Q: What unit cell has been measured for Zn0.95Cd0.05O (P63mc, wurtzite (B4))?
A: a = 3.26 Å, c = 5.23 Å.